compound	refractive index (measured)
CdS (hexagonal, anisotropic crystal)	2.52
K2Zn(CN)4 (at 589 nm)	1.413